composition & method & bulk modulus [GPa] \\
\hline
Ni (unmagnetised, soft, 293 K) & experiment & 177.3 \\
AgGaS2 (I-42d, chalcopyrite) & experiment & 72 \\